Measured properties

By experiment, one obtains for Hg(OH)2(HgSO4)2(H2O) (monoclinic) a monoclinic angle β of 98.94 °.

By experiment, one obtains for Sr2UO5 (monoclinic) a monoclinic angle β of 108.98 °.

Measurements on NH4VBP2O8(OH) (monoclinic) yield a monoclinic angle β of 102.26 °.

Measurements on CrS (monoclinic) yield a monoclinic angle β of 101.6 °.

By experiment, one obtains for Rb2Sb8S13(H2O)3.28 a monoclinic angle β of 96.541 °.

By experiment, one obtains for Ag2Te (monoclinic) a monoclinic angle β of 112.9 °.

Measurements on Cd4SiSe6 (monoclinic) yield a monoclinic angle β of 110.01 °.

By experiment, one obtains for MoF4OSbF5 a monoclinic angle β of 93.13 °.

By experiment, one obtains for Mg2CO3(OH)2(H2O)3 (artinite) a monoclinic angle β of 99.15 °.

Measurements on CuO yield a monoclinic angle β of 99.47 °.

By experiment, one obtains for Li2MgSiO4 (monoclinic P21/n) a monoclinic angle β of 90.46 °.

Measurements on Fe4Al18Si8O46(OH)2 (staurolite, idealised formula, some cation sites partially occupied) yield a monoclinic angle β of 90 °.

Measurements on K2Ca(SO4)2(H2O) (syngenite) yield a monoclinic angle β of 104.2 °.

By experiment, one obtains for Na2K4Te2O8(OH)2(H2O)14 a monoclinic angle β of 93 °.

By experiment, one obtains for SrZn(SeO3)2 (monoclinic) a monoclinic angle β of 95.273 °.

Measurements on Dy3(BO3)2F3 (powder, synthesised at 5 GPa) yield a monoclinic angle β of 97.3 °.